Q: What linear thermal expansion coefficient has been measured for Mg (along a, 293 K)?
A: 25.3 10⁻⁶/K.

Task: give the experimental result for Al (500 K).
Answer: linear thermal expansion coefficient 26.5 10⁻⁶/K

Task: give the experimental result for SmOs4P12 (Im-3, skutterudite, 100 to 300 K).
Answer: linear thermal expansion coefficient 5.39 10⁻⁶/K

Task: give the experimental result for SiC (218 to 373 K).
Answer: linear thermal expansion coefficient 3.6 10⁻⁶/K

Task: give the experimental result for Fe5Si3 (200 K).
Answer: linear thermal expansion coefficient 8.3 10⁻⁶/K

Task: give the experimental result for BeO (ceramic, ceramic of density 2.85 g/cm3, 298 to 673 K).
Answer: linear thermal expansion coefficient 7.2 10⁻⁶/K

Q: What linear thermal expansion coefficient has been measured for Al2O3 (ceramic, 99 wt% Al2O3, 298 to 973 K)?
A: 8 10⁻⁶/K.

Q: What linear thermal expansion coefficient has been measured for YBaCo3ZnO7 (ceramic, mean, in air, oxygen content nonstoichiometric (delta), 293 to 1273 K)?
A: 7.43 10⁻⁶/K.

Task: give the experimental result for Be (α hcp, 298 to 373 K).
Answer: linear thermal expansion coefficient 11.6 10⁻⁶/K

Q: What linear thermal expansion coefficient has been measured for GaSe (300 K)?
A: 10.8 10⁻⁶/K.

Task: give the experimental result for Be (473 K).
Answer: linear thermal expansion coefficient 15.5 10⁻⁶/K

Q: What linear thermal expansion coefficient has been measured for Cr (Im-3m, bcc, 298 to 773 K)?
A: 8.85 10⁻⁶/K.

Task: give the experimental result for Co (hcp, 298 K).
Answer: linear thermal expansion coefficient 13.8 10⁻⁶/K

Q: What linear thermal expansion coefficient has been measured for CaMg0.7Al0.6Si1.7O6 (C2/c, clinopyroxene, along a*)?
A: 6.7 10⁻⁶/K.

Task: give the experimental result for Nb (mean coefficient, 278 K).
Answer: linear thermal expansion coefficient 7.2 10⁻⁶/K

Task: give the experimental result for NaBr (173 K).
Answer: linear thermal expansion coefficient 37.2 10⁻⁶/K

Q: What linear thermal expansion coefficient has been measured for Al2O3 (R-3c, corundum (α), along a, 296 to 2298 K)?
A: 7.3 10⁻⁶/K.

Q: What linear thermal expansion coefficient has been measured for BN (ceramic, hot-pressed, density 2.12 g/cm3, may contain B2O3 flux, along perpendicular to pressing direction, 298 to 1273 K)?
A: 0.77 10⁻⁶/K.

Task: give the experimental result for TiSi2.
Answer: linear thermal expansion coefficient 12.5 10⁻⁶/K

Task: give the experimental result for Al2O3 (ceramic, high-density alumina).
Answer: linear thermal expansion coefficient 8.5 10⁻⁶/K

Task: give the experimental result for RbTi2(PO4)3 (ceramic, NZP type, bulk, 301 to 1273 K).
Answer: linear thermal expansion coefficient 2.15 10⁻⁶/K

Q: What linear thermal expansion coefficient has been measured for BeO (ceramic, typical value, 773 K)?
A: 9.4 10⁻⁶/K.

Task: give the experimental result for Bi (along c, 100 K).
Answer: linear thermal expansion coefficient 16.85 10⁻⁶/K

Task: give the experimental result for Ti (polycrystal, commercial purity (JIS grade 2, TP340)).
Answer: linear thermal expansion coefficient 8.4 10⁻⁶/K